{"formula": "C (Fd-3m, film, diamond, acceptor, 1-2e17 cm-3 B, for B)", "source": "measured", "defect level above the valence band [eV]": 0.37}
{"formula": "ZnS (acceptor, Cr2+ to Cr1+, optical (not thermal) ionization energy, for Cr)", "source": "measured", "defect level above the valence band [eV]": 2.8}
{"formula": "GaN (N site, for C)", "source": "measured", "defect level above the valence band [eV]": 0.92}
{"formula": "SiC (P63mc, film, 4H, for Fe)", "source": "measured", "defect level above the valence band [eV]": 0.97}
{"formula": "BN (cubic, acceptor, activation energy, for Be)", "source": "measured", "defect level above the valence band [eV]": 0.23}
{"formula": "GaN (deep acceptor, N site, for C)", "source": "measured", "defect level above the valence band [eV]": 0.9}
{"formula": "SiC (for B)", "source": "measured", "defect level above the valence band [eV]": 0.39}
{"formula": "Si (donor, substitutional, for Au)", "source": "measured", "defect level above the valence band [eV]": 0.35}